Values from experiment

LaFeAsO0.89F0.11 (powder, relative to alpha-Fe, for Fe, 4.2 K) | measured | isomer shift 0.59 mm/s
Cu5FeS4 (bornite, relative to metallic iron, for Fe, 80 K) | measured | isomer shift 0.48 mm/s
Fe9(PO4)O8 (Fe(4) octahedral Fe(II), second doublet, relative to α-iron, fit model II, for Fe, 292 K) | measured | isomer shift 1.13 mm/s
Cs4Sb2Cl12 (Sb(V) site, relative to BaSnO3, for Sb, 77 K) | measured | isomer shift -3.09 mm/s